Reported measurements

As measured, ZnO (hexagonal) is found to have a unit cell of a = 3.24 Å, c = 5.2 Å.

As measured, MgO (Fm-3m, rock salt, 298 K) is found to have a unit cell of a = 4.2 Å.

As measured, NH4ClO4 (cubic, high-temperature phase, stable above 240 C) is found to have a unit cell of a = 7.63 Å.

PbGa2S4 (orthorhombic) was studied experimentally, and its unit cell equals c = 12.16 Å.

Al2SiO5 (kyanite, 298 K) was studied experimentally, and its unit cell equals c = 5.57 Å.

As measured, YAl (B33) is found to have a unit cell of a = 3.87 Å, b = 11.6 Å, c = 4.4 Å.

As measured, SrUO3 (orthorhombic perovskite) is found to have a unit cell of a = 6.01 Å, b = 8.6 Å, c = 6.17 Å.

As measured, NaHSi2O5(H2O)3 (powder, kanemite, synthetic) is found to have a unit cell of a = 4.95 Å, b = 20.51 Å, c = 7.28 Å.

BaFe12O19 (P63/mmc, film, 500 nm film annealed 60 min) was studied experimentally, and its unit cell equals a = 5.86 Å, c = 23.16 Å.

Ag0.5Al2.5S4 (Fd-3m, spinel) was studied experimentally, and its unit cell equals a = 10.05 Å.

As measured, Hg3Ga2Te6 (P-43m, 3x3x3 zincblende superstructure, 300 K) is found to have a unit cell of a = 18.65 Å.

Na0.76K0.04Ba0.2Nb0.72Sb0.08Ti0.2O3 (ceramic, cubic perovskite) was studied experimentally, and its unit cell equals a = 3.94 Å.